Experimental results

composition & method & melting point [°C] \\
\hline
NO (solid) & experiment & -164 \\
Tl4PbSe3 (congruent) & experiment & 550 \\
Pt0.779Rh0.221 & experiment & 1860 \\
Ca & experiment & 838 \\
N2H4(HCl) (orthorhombic) & experiment & 89 \\
Se (hexagonal (gray)) & experiment & 217 \\
N2 (solid) & experiment & -210 \\
EuGa4Se7 (congruent) & experiment & 1060 \\
RhSb2 (incongruent (peritectic)) & experiment & 1100 \\
Fe2B (incongruent, peritectic) & experiment & 1390 \\
H2O2 (solid) & experiment & -0.5 \\
VB (orthorhombic) & experiment & 2570 \\
NdBr3 & experiment & 682 \\
Sb (α) & experiment & 630 \\
NOHSO4 & experiment & 73 \\
MgCl2(H2O)6 (quasi-congruent) & experiment & 117 \\
MnO (NaCl type) & experiment & 1840 \\
Si2OF3Cl3 & experiment & -100 \\
(PbO)2PbSO4 & experiment & 961 \\
Pt & experiment & 1780 \\
Be3N2 & experiment & 2200 \\
As4S4 (high-temperature monoclinic) & experiment & 318 \\
Ge (Fd-3m, diamond) & experiment & 934 \\
Tl & experiment & 303 \\
Si (polycrystal, heavily doped) & experiment & 1420 \\
NbC0.99 (Fm-3m, B1) & experiment & 3600 \\
MgAl2O4 & experiment & 2140 \\
Rb2NbOCl5 & experiment & 570 \\
BaAl4 & experiment & 1100 \\
Na3P & experiment & 650 \\
Y2O3 & experiment & 2430 \\
YbTe & experiment & 1740 \\